When KBr0.6Cl0.4 (solid solution at melting minimum) is measured, the melting point is 716 °C.
When Cu2CoSiSe4 (orthorhombic, incongruent) is measured, the melting point is 839 °C.
When HfNi (congruent) is measured, the melting point is 1530 °C.
Researchers measured Si (Fd-3m, diamond) and found that its melting point is 1411 °C.
Researchers measured H2O (ice, at 101.325 kPa, air-saturated water) and found that its melting point is 0 °C.
When LiNbO3 is measured, the melting point is 1255 °C.
Researchers measured NaF and found that its melting point is 997 °C.
Researchers measured NbBe5 (approximate) and found that its melting point is 1829 °C.
Researchers measured CoO and found that its melting point is 1795 °C.
When BaSiO3 (high-temperature form) is measured, the melting point is 1605 °C.
Researchers measured Au2Pb (incongruent) and found that its melting point is 418 °C.
Researchers measured KNO3 and found that its melting point is 334 °C.
Researchers measured LiAlSi2O6 (β-spodumene) and found that its melting point is 1425 °C.
When Cl2 (solid) is measured, the melting point is -103 °C.
Researchers measured BeO and found that its melting point is 2570 °C.
When K0.5Na1.5SO4 (minimum melting point of solid solution series) is measured, the melting point is 832 °C.
When KNiCl3 is measured, the melting point is 644 °C.
Researchers measured Na2SiO3(H2O)6 (β) and found that its melting point is 62.9 °C.
Researchers measured K2Cr2O7 and found that its melting point is 397.5 °C.
When HfO2 is measured, the melting point is 2805 °C.
When Ba3Y4O9 is measured, the melting point is 2160 °C.
Researchers measured CaAl12O19 (hexagonal) and found that its melting point is 1830 °C.
When PbS is measured, the melting point is 1112 °C.
When NbBr5 is measured, the melting point is 267 °C.